Reported measurements

| composition | Vickers hardness [kgf/mm²], measured |
|---|---|
| Bi2Se2Te (skippenite, average, 25 g load, natural sample) | 63 |
| Pt60Ni15P25 (amorphous) | 408 |
| NbTiVZr (Im-3m, bcc) | 335 |
| AlN (ceramic, conventionally sintered bulk, 298 K) | 1180 |
| Cu3AsS4 (enargite, natural mineral, 100 g load, parallel to cleavage) | 272 |
| TiN (film, hard coating, load 0.05 kgf, mean of reported values) | 2300 |
| Ag (soft state, approximate) | 30 |
| Cr7C3 (film, CVD wear-resistant coating) | 2250 |
| Nd2S3 (orthorhombic) | 330 |
| Pb16Sb18S43 (50 g load, natural As-bearing mineral) | 154 |
| TiN (film, cubic) | 2000 |
| Ti55Nb30Si15 (amorphous, melt-quenched ribbon, 100 g load) | 580 |